[lab-measured] AlPO4(H2O)2 (metavariscite): density = 2.5 g/cm³
[lab-measured] AgI: density = 5.7 g/cm³
[lab-measured] Cu5FeS4 (bornite, specific gravity of mineral): density = 5.1 g/cm³
[lab-measured] Ru (423 K): density = 12 g/cm³
[lab-measured] Al3(OH)4(H2O)3(PO4)(PO3OH)(H2O) (afmite, triclinic, calculated from X-ray cell): density = 2.4 g/cm³
[lab-measured] Ca2Al2Si3O10(OH)2 (polycrystal, prehnite): density = 2.9 g/cm³
[lab-measured] CuGaF5(H2O)7: density = 2.2 g/cm³
[lab-measured] Si (film, polycrystalline silicon): density = 2.3 g/cm³
[lab-measured] Ni0.88Cu0.10Co0.02Mn0.02Fe1.95O4 (ceramic, X-ray density): density = 5.4 g/cm³
[lab-measured] InCl2 (298 K): density = 3.7 g/cm³
[lab-measured] Cd(NO3)2(H2O)4: density = 2.5 g/cm³
[lab-measured] CuI (F-43m, marshite, cubic, specific gravity of mineral, 298 K): density = 5.7 g/cm³
[lab-measured] Pd0.772Cu0.228: density = 11 g/cm³
[lab-measured] Na6Pb3(PS4)4 (α, trigonal, calculated from X-ray cell, 173 K): density = 3.4 g/cm³
[lab-measured] PbSO4 (Pnma, anglesite, specific gravity): density = 6.4 g/cm³
[lab-measured] CaTiO3 (Pnma, orthorhombic perovskite, from X-ray cell): density = 4 g/cm³
[lab-measured] Bi14Te6 (hedleyite): density = 8.9 g/cm³
[lab-measured] CaMgSi2O6 (diopside, from specific gravity): density = 3.3 g/cm³
[lab-measured] Mg9B2O12(H2O)8 (P-1, wightmanite): density = 2.6 g/cm³
[lab-measured] W2B5 (hexagonal, from X-rays): density = 13 g/cm³
[lab-measured] Ca3Be2(PO4)2(PO3OH)2(H2O)4 (P-1, parafransoletite): density = 2.6 g/cm³
[lab-measured] B2O3 (amorphous, vitreous, well-annealed, 18-25 °C, 298 K): density = 1.8 g/cm³
[lab-measured] Na (273 K): density = 0.97 g/cm³
[lab-measured] Ni (293 K): density = 8.7 g/cm³
[lab-measured] Bi2.5Na2.5(NH4)2(SO4)6(H2O) (C2/c, campostriniite, calculated from X-ray cell; natural sample, some K replacing NH4): density = 3.9 g/cm³
[lab-measured] Fe5(PO4)4(OH)2(H2O)2 (P2/c, giniite, measured specific gravity): density = 3.4 g/cm³
[lab-measured] Ge (173 K): density = 5.3 g/cm³
[lab-measured] Ti (initial density of shock-test samples): density = 4.5 g/cm³
[lab-measured] CsCa(VO3)3(H2O)1.5 (monoclinic): density = 3.4 g/cm³
[lab-measured] Zr2Si1.8Se1.99 (tetragonal): density = 5.8 g/cm³
[lab-measured] AmO2: density = 12 g/cm³
[lab-measured] Mn (one allotrope, not named, 293 K): density = 7.4 g/cm³